Measured properties

By experiment, one obtains for Li2B4O7 (tetragonal) an elastic constant C12 of 1.5 GPa.
By experiment, one obtains for LiF (280 K) an elastic constant C12 of 42.2 GPa.
By experiment, one obtains for Ta (80 K) an elastic constant C12 of 158.96 GPa.
Measurements on SrSO4 (celestite, 298 K) yield an elastic constant C12 of 77.3 GPa.
Measurements on K (cubic, adiabatic, 298 K) yield an elastic constant C12 of 3.1 GPa.
By experiment, one obtains for LiCl (295 K) an elastic constant C12 of 23.1 GPa.
Measurements on BN (hexagonal) yield an elastic constant C12 of 150 GPa.
By experiment, one obtains for TiN (film, single-crystal film on MgO(001), from inversion of SAW dispersion) an elastic constant C12 of 165 GPa.
By experiment, one obtains for Rh (Fm-3m, fcc, 300 K) an elastic constant C12 of 194 GPa.
Measurements on CdTe (cubic, 77 K) yield an elastic constant C12 of 38.4 GPa.
Measurements on NH4H2AsO4 (293 K) yield an elastic constant C12 of 8.64 GPa.
Measurements on Ge (300 K) yield an elastic constant C12 of 44 GPa.
By experiment, one obtains for GaAs (F-43m, zincblende, recommended value, 77 K) an elastic constant C12 of 56.6 GPa.
By experiment, one obtains for BaF2 (Fm-3m, C1, 300 K) an elastic constant C12 of 41.6 GPa.
By experiment, one obtains for Cu0.518Zn0.482 (298 K) an elastic constant C12 of 109.56 GPa.
Measurements on LiIO3 (α, 293 K) yield an elastic constant C12 of 39 GPa.
By experiment, one obtains for Al (298 K) an elastic constant C12 of 62.1 GPa.
Measurements on Ni (adiabatic, 293 K) yield an elastic constant C12 of 147.3 GPa.
By experiment, one obtains for SrMoO4 (tetragonal) an elastic constant C12 of 59.9 GPa.
By experiment, one obtains for KMnF3 (perovskite, 293 K) an elastic constant C12 of 39.7 GPa.
Measurements on SiC (α) yield an elastic constant C12 of 95 GPa.
Measurements on (ZrO2)0.919(Y2O3)0.081 (cubic) yield an elastic constant C12 of 95.2 GPa.
By experiment, one obtains for ZnSO4(H2O)7 (orthorhombic, 298 K) an elastic constant C12 of 17.2 GPa.
By experiment, one obtains for Xe (solid, 160.5 K) an elastic constant C12 of 1.89 GPa.
Measurements on ZnO (hexagonal, 298 K) yield an elastic constant C12 of 120 GPa.
By experiment, one obtains for CsI (Pm-3m, CsCl structure, adiabatic, 298 K) an elastic constant C12 of 6.6 GPa.
By experiment, one obtains for Zr0.85Y0.15O1.925 (cubic fluorite, 298 K) an elastic constant C12 of 95 GPa.
By experiment, one obtains for Ag (isothermal, 293 K) an elastic constant C12 of 89.7 GPa.
By experiment, one obtains for Er (P63/mmc, hcp, 298 K) an elastic constant C12 of 30.5 GPa.
By experiment, one obtains for Sn (I41/amd, β (body-centered tetragonal)) an elastic constant C12 of 59.9 GPa.
By experiment, one obtains for TeO2 (paratellurite, 293 K) an elastic constant C12 of 51.6 GPa.
Measurements on KBr (cubic, 298 K) yield an elastic constant C12 of 5.8 GPa.